| Compound | $E_g$ (eV) |
|---|---|
| silver antimony disulfide | 1.72 |
| Ca2GdSbO6 | 4.7 |